Q: What Néel temperature has been measured for MnTiO3?
A: 62.3 K.

Task: give the experimental result for Fe2F5(H2O)7.
Answer: Néel temperature 3.3 K